Values from experiment

Be (for Ag, in the basal plane, 923 to 1173 K) | experimental | diffusion prefactor D0 1.76 cm²/s